Experimental results

When C is measured, the cohesive energy is 172 kcal/mol. When Ge (diamond, heat of sublimation) is measured, the cohesive energy is 87.5 kcal/mol. When Sn (heat of sublimation to atoms at 25 C, 298 K) is measured, the cohesive energy is 72 kcal/mol. Researchers measured Mg (298 K) and found that its cohesive energy is 35.6 kcal/mol. When Sc (P63/mmc, hcp, enthalpy of atomization, 298 K) is measured, the cohesive energy is 88 kcal/mol. Researchers measured Ir (heat of sublimation to free atoms, 298 K) and found that its cohesive energy is 165 kcal/mol. Researchers measured Tc (heat of atomization at 25 C, 298 K) and found that its cohesive energy is 158 kcal/mol. When Te (298 K) is measured, the cohesive energy is 46 kcal/mol. When V (enthalpy of formation of gaseous atoms at 298 K, 298 K) is measured, the cohesive energy is 123 kcal/mol. When Ru (enthalpy of formation of gaseous atoms at 298 K, 298 K) is measured, the cohesive energy is 155.5 kcal/mol. When Ce (heat of formation of gaseous atoms) is measured, the cohesive energy is 97 kcal/mol. When Os (enthalpy of atomisation at 298 K, 298 K) is measured, the cohesive energy is 188 kcal/mol. When Ne (fcc, heat of sublimation) is measured, the cohesive energy is 0.52 kcal/mol. Researchers measured Be (heat of atomization at 25 C, 298 K) and found that its cohesive energy is 76.63 kcal/mol. When Li2S (experimental atomization energy per formula unit) is measured, the cohesive energy is 247.9 kcal/mol. Researchers measured Ni (enthalpy of formation of gaseous atoms at 298 K, 298 K) and found that its cohesive energy is 102.8 kcal/mol. When Al (heat of formation of gaseous atoms) is measured, the cohesive energy is 78 kcal/mol. Researchers measured Tm (sublimation enthalpy at 25 C, 298 K) and found that its cohesive energy is 55.5 kcal/mol. Researchers measured Mn (sublimation enthalpy at 298 K, 298 K) and found that its cohesive energy is 66.7 kcal/mol. When CsBr is measured, the cohesive energy is 141.9 kcal/mol. When Au (enthalpy of atomisation at 298 K, 298 K) is measured, the cohesive energy is 82.29 kcal/mol. Researchers measured Be (298 K) and found that its cohesive energy is 75 kcal/mol. Researchers measured C (heat of formation of gaseous atoms) and found that its cohesive energy is 171 kcal/mol. Researchers measured Ag (enthalpy of atomization at 298 K, 298 K) and found that its cohesive energy is 67.9 kcal/mol.